Reported measurements

compound, source, work function [eV]
HoB6 (Richardson constant 13.9 A/cm2K2), experimental, 3.42
"Fe (polycrystal, γ, Richardson plot value, fitted with A)", experimental, 4.21
"Si ((100) face, 2x1 reconstructed surface)", experimental, 4.9
W, experimental, 4.56
W (zero-temperature intercept of linear fit in T), experimental, 4.5
Nb, experimental, 3.99
Ir, experimental, 5.46
Pt2Si (approximate mid-value of reported values), experimental, 5.6
ThB6 (apparent (Richardson) work function), experimental, 2.92
"Cu (approximate, surface state affects value)", experimental, 4.48
"Si ((111) face, clean surface, not degenerately doped, Fermi level pinned)", experimental, 4.85
Cd, experimental, 4.13